Laboratory data

composition & method & unit cell \\
\hline
Pr (hcp) & experiment & a = 3.664 Å \\